Task: give the experimental result for CuCl2(H2O)2.
Answer: Néel temperature 4 K

Task: give the experimental result for FeCl2 (R-3m, CdCl2 type).
Answer: Néel temperature 24 K

Q: What Néel temperature has been measured for FeCl3?
A: 9.75 K.

Q: What Néel temperature has been measured for NpIr2 (cubic)?
A: 7.5 K.

Task: give the experimental result for LaMnO3.04 (8% Mn4+, approximate).
Answer: Néel temperature 133 K

Q: What Néel temperature has been measured for Er0.9Ho0.1 (c-axis component orders (CAM); planar component orders at 77 K)?
A: 88 K.

Q: What Néel temperature has been measured for FeCl2 (R-3m, CdCl2 type)?
A: 23.8 K.

Q: What Néel temperature has been measured for EuAl2 (Fd-3m, C15)?
A: 15 K.